Values from experiment

compound & method & density [g/cm³] \\
\hline
CaS (oldhamite) & experiment & 2.602 \\
YbBa2ZrO5.5 (Fm-3m) & experiment & 7.04 \\
BeAlSiO4(OH) (euclase, mineral specific gravity) & experiment & 3.04 \\
Mn3Al2(SiO4)3 (spessartine) & experiment & 4.16 \\
Pb(UO2)2(PO4)2(H2O)3 (dewindtite, calculated from unit cell) & experiment & 5.01 \\
Sr(Fe0.5Ta0.5)O3 (perovskite-type) & experiment & 6.754 \\
SrC2 & experiment & 3.04 \\
CaMg0.3Fe0.7(CO3)2 (ankerite) & experiment & 3.05 \\
Pb5(AsO4)3Cl (P21/c, clinomimetite, monoclinic) & experiment & 7.32 \\
NaCa2Al5Si5O20(H2O)6 (thomsonite) & experiment & 2.37 \\
Yb (α, 293 K) & experiment & 6.98 \\
CaFe(SiO3)2 (hedenbergite, specific gravity, natural mineral) & experiment & 3.5 \\
La0.75Sr0.25Cr0.2Mn0.5Ti0.3O3 (R-3c, powder, rhombohedral perovskite, theoretical density from lattice parameters, 298 K) & experiment & 6.44 \\
Te (α, hexagonal) & experiment & 6.24 \\
Ag2S (acanthite, specific gravity of natural mineral) & experiment & 7.3 \\
Cu(NH3)4(CuBr2)2 (I4/mmm, X-ray density) & experiment & 3.12 \\
TaBe12 (tetragonal, theoretical density) & experiment & 4.18 \\
Ca3V2Si3O12 (Ia-3d, goldmanite, calculated from lattice constant) & experiment & 3.765 \\
Os & experiment & 23 \\
Th2S3 (theoretical density) & experiment & 7.88 \\
NaMnSi2O6 (clinopyroxene) & experiment & 3.51 \\
CuI (298 K) & experiment & 5.65 \\
CoSi2 (300 K) & experiment & 4.9 \\
N2H5Cl (solid, 298 K) & experiment & 1.5 \\